CaGdAlO4
Band gap: 4.5 eV

CaMo6S8
Band gap: 0 eV

Ca3N2
Band gap: 1.55 eV

CaRh2
Band gap: 0 eV